As measured, W is found to have a heat of fusion of 46.65 kJ/mol.
As measured, PuF3 is found to have a heat of fusion of 54.4 kJ/mol.
As measured, SiO2 (cristobalite) is found to have a heat of fusion of 8.79 kJ/mol.
HNO3(H2O) (solid) was studied experimentally, and its heat of fusion equals 17.52 kJ/mol.
As measured, Mg is found to have a heat of fusion of 9.04 kJ/mol.
As measured, Fe2SiO4 (Pnma, fayalite) is found to have a heat of fusion of 92.18 kJ/mol.
As measured, YF3 is found to have a heat of fusion of 28 kJ/mol.
NaI was studied experimentally, and its heat of fusion equals 23.68 kJ/mol.